Researchers measured SnI4 and found that its heat of fusion is 4.48 kcal/mol. When Sb2Te3 is measured, the heat of fusion is 23.6 kcal/mol. Researchers measured P (cubic) and found that its heat of fusion is 0.15 kcal/mol. Researchers measured ZnF2 and found that its heat of fusion is 10 kcal/mol. When Re (P63/mmc, hcp) is measured, the heat of fusion is 7.86 kcal/mol. Researchers measured P4O10 (II) and found that its heat of fusion is 5 kcal/mol. Researchers measured AlCl3 and found that its heat of fusion is 8.48 kcal/mol. Researchers measured GeH4 (I) and found that its heat of fusion is 0.2 kcal/mol. Researchers measured FeO and found that its heat of fusion is 7.5 kcal/mol. Researchers measured BaB4O7 (monoclinic) and found that its heat of fusion is 20.7 kcal/mol. When Sn (white) is measured, the heat of fusion is 1.67 kcal/mol. When P2S5 is measured, the heat of fusion is 4.91 kcal/mol. When TiCl4 is measured, the heat of fusion is 2.24 kcal/mol. Researchers measured Hg (solid) and found that its heat of fusion is 0.55 kcal/mol. Researchers measured SiO2 (quartz) and found that its heat of fusion is 2.04 kcal/mol. When AsF5 is measured, the heat of fusion is 2.8 kcal/mol. When PbS (Fm-3m, galenite) is measured, the heat of fusion is 8.7 kcal/mol. When TeF4 (sublimation minus vaporisation enthalpy) is measured, the heat of fusion is 6.351 kcal/mol. Researchers measured OsO4 (white) and found that its heat of fusion is 2.34 kcal/mol. When ICl is measured, the heat of fusion is 2.3 kcal/mol. When BeO (α) is measured, the heat of fusion is 14.1 kcal/mol. When B10H14 is measured, the heat of fusion is 5.25 kcal/mol. When NaCl is measured, the heat of fusion is 6.21 kcal/mol. Researchers measured Si (Fd-3m, diamond) and found that its heat of fusion is 11.1 kcal/mol. When TeF6 (under 800 mm Hg) is measured, the heat of fusion is 2.1 kcal/mol. When InBr is measured, the heat of fusion is 5.8 kcal/mol. When Ca2P2O7 (SOL-B) is measured, the heat of fusion is 24.1 kcal/mol. Researchers measured Li2B4O7 (tetragonal) and found that its heat of fusion is 28.8 kcal/mol. Researchers measured AlSb and found that its heat of fusion is 19.6 kcal/mol. When LiI (Fm-3m, rock-salt) is measured, the heat of fusion is 3.5 kcal/mol. When Re (hexagonal) is measured, the heat of fusion is 7.9 kcal/mol. Researchers measured Y (SOL-B) and found that its heat of fusion is 2.724 kcal/mol.